Measured properties

formula & method & core-level binding energy [eV] \\
\hline
Cd (4d5/2, for Cd) & experiment & 10.47 \\
K3Cr(NO)(CN)5(H2O) (N 1s, NO group, for N) & experiment & 401.4 \\
HfC (1s, relative to Fermi level, for C) & experiment & 281 \\
Pb (4s, for Pb) & experiment & 891.7 \\
Ag2Cu2O3 (film, 2p3/2, sputtered at -60 V bias, for Cu) & experiment & 933.4 \\
FeSO4(H2O)7 (2p3/2, for Fe) & experiment & 711 \\
MnF2 (3s, main (lower) multiplet peak, approximate, referenced to C 1s = 285.0 eV, for Mn) & experiment & 84.5 \\
B2O3 (amorphous, B 1s, for B) & experiment & 193.7 \\
MgO (2p, C 1s set at 284.9 eV, for Mg) & experiment & 50.2 \\
CaCO3 (film, 2p3/2, for Ca) & experiment & 347.6 \\
Pd0.246Ag0.754 (3d3/2, for Ag) & experiment & 373.7 \\
NiO (powder, O 1s, lattice oxygen, C 1s reference at 284.6 eV, for O) & experiment & 529.4 \\
Cu2ZnSnS1.2Se2.8 (2p3/2, for S) & experiment & 161.6 \\
Sr (3s1/2, for Sr) & experiment & 358 \\
SiO2 (film, O 1s, plasma CVD film from HMDSO with oxygen at 250 C, C 1s reference 285.0 eV, for O) & experiment & 533 \\
BiOCl (powder, tetragonal, 4f5/2, for Bi) & experiment & 164.4 \\
Ga2S3 (3p3/2, for Ga) & experiment & 106.8 \\
Ni(OH)2 (film, Ni 2p3/2, fitted component of mixed corrosion film on Ni-20%Cu, 20 h in NaCl solution, for Ni) & experiment & 855.8 \\
NiAl2O4 (O 1s, for O) & experiment & 530.6 \\
Cr2O3 (3p, for Cr) & experiment & 45.6 \\
GaN (film, 1s; as-grown surface with C and O, C 1s at 285.6 eV, for N) & experiment & 397.7 \\
La0.6Sr0.4MnO3 (powder, 2p3/2, Mn4+ component, surface, for Mn) & experiment & 644.1 \\
Na3AlF6 (1s, for Na) & experiment & 1071.9 \\
HgS (4f7/2, for Hg) & experiment & 99.6 \\
CsPbBr3 (Pnma, orthorhombic perovskite, 4f5/2, for Pb) & experiment & 142.2 \\
BaTiO3 (2s, O 1s set at 531.0 eV, for O) & experiment & 23 \\
Cs7O (5p3/2, Cs in Cs11O3 cluster, for Cs) & experiment & 11.5 \\
PbSO4 (2p, for S) & experiment & 168.8 \\
Eu2(SO4)3(H2O)8 (3d3/2, relative to vacuum level, for Eu) & experiment & 1171.5 \\
YBa2Cu3O6.05 (tetragonal, 5s, relative to Fermi level, for Ba) & experiment & 29.8 \\
Yb2Ti2O7 (4f, ionization energy from vacuum level, lower-energy peak, for Yb) & experiment & 13.7 \\
LiNi0.5Mn1.5O4 (powder, disordered spinel, 2p3/2, Mn3+ component, made at 800 C with microwave, for Mn) & experiment & 641.9 \\